Experimental results

Na2Ca6Si4O15 was studied experimentally, and its monoclinic angle β equals 90.57 °.

As measured, PbSiO3 (alamosite) is found to have a monoclinic angle β of 113.25 °.

As measured, Na16(Si4O6(OH)5)2(Si8O15(OH)6)(OH)10(H2O)28 (revdite) is found to have a monoclinic angle β of 96.78 °.

LiH3(SeO3)2 (298 K) was studied experimentally, and its monoclinic angle β equals 105.33 °.